Reported measurements

[experimental] CsI (at 589 nm, 298 K): refractive index = 1.8
[experimental] K2SiF6 (at 589 nm, hieratite): refractive index = 1.3